| composition | Grüneisen parameter, measured |
|---|---|
| LiCl (Fm-3m, NaCl structure, 298 K) | 1.7 |
| Ag (close-packed) | 2.4 |
| NiFe2O4 | 1.2 |
| Fe (at normal volume (V/V0 = 1)) | 1.7 |
| Al | 2.3 |
| BaO (Fm-3m, rock salt, 296 K) | 1.6 |
| Ho | 0.9 |
| NaCl (Fm-3m, rock salt, 300 K) | 1.6 |
| FeS2 (derived from expansion, compressibility and heat capacity) | 1.5 |
| Ti (derived from tabulated expansion, bulk modulus, density and specific heat) | 1.4 |
| CsBr (CsCl type, 270 K) | 2 |
| MgO | 1.5 |